| formula | thermal conductivity [W/(m K)], measured |
|---|---|
| Ba8Ga15.65Cu0.125Sn30.25 (clathrate-VIII, n-type, 298 K) | 0.7 |
| Be (293 K) | 204 |